sodium iridate
Gap: 0.42 eV

Hg₂Nb₂O₇
Gap: 1.8 eV